Reported measurements

## Ti (3p1/2, relative to Fermi level, for Ti)
Measured results
core-level binding energy: 32.6 eV

## Th (4f7/2, for Th)
Measured results
core-level binding energy: 335 eV

## Sn (3p1/2, for Sn)
Measured results
core-level binding energy: 757 eV

## K3Al(OH)6Mo6O18(H2O)7 (2p3/2, relative to C 1s = 285 eV, sample preheated to 100 C in spectrometer, may be partly dehydrated, for K)
Measured results
core-level binding energy: 293 eV

## WS2 (film, 2p3/2, for S)
Measured results
core-level binding energy: 161.88 eV

## NaBaBi2(PO4)3 (I-43d, powder, eulytite, 3d, 0.05 Sm3+ dopant, C 1s reference, for Sm)
Measured results
core-level binding energy: 1083.8 eV

## Cu (3p3/2, spectrometer calibration line, for Cu)
Measured results
core-level binding energy: 74.9 eV

## LiCl (1s, for Li)
Measured results
core-level binding energy: 56.5 eV

## AgCl (powder, 3d5/2, for Ag)
Measured results
core-level binding energy: 367.6 eV

## SnS (S 2p3/2, for S)
Measured results
core-level binding energy: 161.07 eV

## Fe3O4 (2p3/2, for Fe)
Measured results
core-level binding energy: 710.6 eV

## Na2SO4 (2p, for S)
Measured results
core-level binding energy: 168.8 eV

## Y0.95Ca0.05MnO3 (3d5/2, C 1s at 284.8 eV, for Y)
Measured results
core-level binding energy: 156.4 eV

## WO3 (monoclinic, 4f7/2, for W)
Measured results
core-level binding energy: 35.9 eV

## Se (M2 (3p1/2), for Se)
Measured results
core-level binding energy: 168 eV

## KF (F 1s, for F)
Measured results
core-level binding energy: 684.1 eV